Experimental results

When HfO2 (film, gate film on GaN, annealed at 600 C for 20 min) is measured, the static permittivity is 17.
Researchers measured GaN (300 K) and found that its static permittivity is 10.4.
Researchers measured Al2O3 (ceramic, at 1 MHz, package material) and found that its static permittivity is 8.8.
When CdSe (P63mc, wurtzite, unclamped, in the basal plane) is measured, the static permittivity is 9.7.
When SrSO4 (celestite, at radio frequencies, along c) is measured, the static permittivity is 8.26.
When LiTaO3 (high frequency (radio frequency or higher), along c) is measured, the static permittivity is 43.
When Bi0.98Sr0.02Fe0.98Mn0.02O3 (film, distorted rhombohedral perovskite, at 100 kHz, annealed at 550 C, leaky film) is measured, the static permittivity is 272.
When Si (low frequency, 298 K) is measured, the static permittivity is 11.8.
Researchers measured BaSO4 (Pnma, polycrystal, baryte structure, 298 K) and found that its static permittivity is 9.6.
When LiTaO3 (LiNbO3 type) is measured, the static permittivity is 47.
When Si3N4 (amorphous, film) is measured, the static permittivity is 6.9.
Researchers measured SiO2 (amorphous, vitreous, at 1 MHz) and found that its static permittivity is 3.8.
When LiNbO3 (eps22, unclamped, congruent undoped, in the basal plane, 298 K) is measured, the static permittivity is 87.
When TiO2 (rutile, at 5.5 GHz, in the basal plane, 299 K) is measured, the static permittivity is 85.7.
Researchers measured LiNbO3 (low frequency, unclamped, in the basal plane) and found that its static permittivity is 78.
When YAlO3 (microwave frequencies) is measured, the static permittivity is 16.
Researchers measured Na0.5K0.5NbO3 (ceramic, poled, perpendicular to poling axis, clamped (constant strain), low signal, 298 K) and found that its static permittivity is 545.
When GdScO3 (amorphous, film, thin film on Si) is measured, the static permittivity is 23.
When RbBr (Fm-3m, NaCl structure, 75 K) is measured, the static permittivity is 4.58.
When SiO2 (amorphous, film, gate oxide of silicon MOSFETs) is measured, the static permittivity is 3.9.
Researchers measured Ca0.85Nd0.1TiO3 (ceramic, microwave frequency) and found that its static permittivity is 141.
When SiO2 (quartz, constant stress, along c) is measured, the static permittivity is 4.68.
Researchers measured GaAs (rounded to two digits, 298 K) and found that its static permittivity is 13.
When CaSO4(H2O)2 (gypsum, at 300 MHz, principal value K1, along principal axis 1) is measured, the static permittivity is 9.9.
Researchers measured Ba4Nd6.533Bi2.8Ti18O54 (ceramic, at microwave frequencies) and found that its static permittivity is 114.13.
When KH2PO4 (unclamped, low frequency, along c) is measured, the static permittivity is 21.
Researchers measured Si3N4 and found that its static permittivity is 6.
Researchers measured LiNbO3 (ferroelectric, 3m, unclamped (constant stress), in the basal plane) and found that its static permittivity is 78.
When VO2 (semiconducting (low-temperature), perpendicular to c axis of the rutile cell, in the basal plane, 300 K) is measured, the static permittivity is 39.
When ZrSiO4 (I41/amd, zircon, at 100 MHz, 290 to 295 K) is measured, the static permittivity is 12.
When CaF2 is measured, the static permittivity is 6.63.
When ZnAl2O4 (ceramic, at 12.3 GHz) is measured, the static permittivity is 8.5.